Values from experiment

According to lab measurements, Ge (cubic, 298 K) has an elastic constant C44 of 66.8 GPa.